Measured properties

- Co (ferromagnetic range, for Fe, 1081 to 1393 K): activation energy of diffusion (experimental) 259.6 kJ/mol
- Cr0.215Fe0.452Ni0.333 (polycrystal, for Fe, 1286 to 1536 K): activation energy of diffusion (experimental) 298.7 kJ/mol
- Au (for Ag, 903 to 1283 K): activation energy of diffusion (experimental) 168.3 kJ/mol
- La0.75Ca0.25CrO3 (polycrystal, perovskite, 50Cr tracer, bulk, in air, for Cr, 1073 to 1273 K): activation energy of diffusion (experimental) 157 kJ/mol
- Ag0.9345Cu0.0655 (for Ag, 973 to 1123 K): activation energy of diffusion (experimental) 182 kJ/mol
- Fe0.5463Ni0.4537 (polycrystal, for Fe, 1298 to 1548 K): activation energy of diffusion (experimental) 295.4 kJ/mol
- Ni (for Ge, 939 to 1675 K): activation energy of diffusion (experimental) 264 kJ/mol
- Th (polycrystal, β, for C): activation energy of diffusion (experimental) 113 kJ/mol
- SiO2 (quartz, for Cs, along c): activation energy of diffusion (experimental) 138 kJ/mol
- Tl (hcp, self-diffusion, for Tl, along c): activation energy of diffusion (experimental) 96 kJ/mol
- Cr0.112Fe0.115Ni0.773 (polycrystal, for Cr, 1298 to 1548 K): activation energy of diffusion (experimental) 278.2 kJ/mol
- MgO (representative literature value, for Ni): activation energy of diffusion (experimental) 200 kJ/mol
- Fe (interstitial, below 0.05% B, for B, 312 to 352 K): activation energy of diffusion (experimental) 62.76 kJ/mol
- Fe (Fm-3m, γ, interstitial mechanism, for C): activation energy of diffusion (experimental) 138 kJ/mol
- Fe0.894Mn0.106 (for Fe, 1263 to 1513 K): activation energy of diffusion (experimental) 275.5 kJ/mol
- Mg (hcp, self-diffusion, for Mg, in the basal plane): activation energy of diffusion (experimental) 136 kJ/mol